Laboratory data

Measurements on NaClO3 (293 K) yield a piezoelectric coefficient d14 of 2 pC/N. By experiment, one obtains for GaAs (cubic (-43m)) a piezoelectric coefficient d14 of 2.6 pC/N. By experiment, one obtains for NH4H2PO4 (tetragonal, 298 K) a piezoelectric coefficient d14 of 1.67 pC/N. Measurements on SiO2 (quartz) yield a piezoelectric coefficient d14 of 0.7247 pC/N. Measurements on TeO2 (P41212, paratellurite) yield a piezoelectric coefficient d14 of 8.13 pC/N. Measurements on NH4Cl (P-43m, approximate, low-temperature ordered phase, 243 K) yield a piezoelectric coefficient d14 of 6 pC/N. Measurements on AlPO4 (sign given as ±) yield a piezoelectric coefficient d14 of 1.5 pC/N. Measurements on NaClO3 (343 K) yield a piezoelectric coefficient d14 of 2.5 pC/N. Measurements on KH2AsO4 yield a piezoelectric coefficient d14 of 23.5 pC/N. Measurements on GaPO4 yield a piezoelectric coefficient d14 of 1.9 pC/N. By experiment, one obtains for SiO2 (α-quartz, left-handed quartz, 293 K) a piezoelectric coefficient d14 of 0.67 pC/N. By experiment, one obtains for NaClO3 (423 K) a piezoelectric coefficient d14 of 3.8 pC/N.